According to lab measurements, InP (F-43m, zincblende) has a hole mass of 0.64 m_e. In the laboratory, GaSe (along c) shows a hole mass of 0.2 m_e. According to lab measurements, PbTe (low temperature, longitudinal) has a hole mass of 0.25 m_e. In the laboratory, CuInTe2 (in the basal plane) shows a hole mass of 0.85 m_e. According to lab measurements, Cu2O (Pn-3m, cuprite, bare mass after polaron correction, light holes) has a hole mass of 0.56 m_e. According to lab measurements, GaAs (split-off, 4 K) has a hole mass of 0.15 m_e. In the laboratory, GaAs (F-43m, zincblende, density-of-states, 300 K) shows a hole mass of 0.48 m_e. In the laboratory, Bi2Se3 shows a hole mass of 0.12 m_e. According to lab measurements, ZnSe (2.1 to 200 K) has a hole mass of 0.75 m_e. In the laboratory, Sb2Te3 (R-3m, upper valence band, cyclotron mass, B parallel to c, in the basal plane) shows a hole mass of 0.049 m_e. In the laboratory, InSb (F-43m, zincblende, density-of-states, 300 K) shows a hole mass of 0.4 m_e. In the laboratory, Si (approximate) shows a hole mass of 0.39 m_e. In the laboratory, GaP (average over x, y, z directions, 300 K) shows a hole mass of 0.6 m_e. According to lab measurements, CdS (P63mc, wurtzite, A valence band, along c) has a hole mass of 2.8 m_e. In the laboratory, SnTe (Fm-3m, rock-salt, 300 K) shows a hole mass of 0.04 m_e. According to lab measurements, Ge (Fd-3m, diamond, heavy holes) has a hole mass of 0.36 m_e. According to lab measurements, Cu2SnS3 has a hole mass of 1.8 m_e. In the laboratory, PbTe (Fm-3m, NaCl-type, density-of-states) shows a hole mass of 0.053 m_e. According to lab measurements, GaP (B parallel to [111], heavy holes) has a hole mass of 0.67 m_e. According to lab measurements, AgBr (polaron mass, 111 ellipsoid, at 5 K or lower, longitudinal, 5 K) has a hole mass of 1.71 m_e. In the laboratory, Si shows a hole mass of 0.537 m_e. According to lab measurements, Ge (Fd-3m, diamond, light holes, 300 K) has a hole mass of 0.04 m_e. In the laboratory, CuI (heavy holes) shows a hole mass of 1.4 m_e. In the laboratory, ZnAs2 (P21/c, monoclinic) shows a hole mass of 2.45 m_e. In the laboratory, InP (F-43m, zincblende, heavy holes, 4 K) shows a hole mass of 0.55 m_e. According to lab measurements, PbTe (band curvature mass of one valley, transverse, 298 K) has a hole mass of 0.02 m_e. In the laboratory, Si (heavy holes, 300 K) shows a hole mass of 0.52 m_e. According to lab measurements, CdS (P63mc, wurtzite, light holes) has a hole mass of 0.7 m_e. According to lab measurements, PbSe (p-type, band edge, L-point ellipsoid, transverse, 1.2 to 4.2 K) has a hole mass of 0.034 m_e. In the laboratory, Ge (density-of-states) shows a hole mass of 0.37 m_e. In the laboratory, PbTe (transverse) shows a hole mass of 0.024 m_e. In the laboratory, ZnS (P63mc, wurtzite, in the basal plane) shows a hole mass of 0.5 m_e.